Reported measurements

In the laboratory, Ca2Mg5Si8O22(OH)2 (tremolite, specific gravity) shows a density of 3.1 g/cm³. According to lab measurements, Na2SnSe3 (orthorhombic, calculated from X-ray cell) has a density of 3.9 g/cm³. According to lab measurements, C (graphite, given as specific gravity) has a density of 2.3 g/cm³. In the laboratory, B (α-tetragonal) shows a density of 2.3 g/cm³.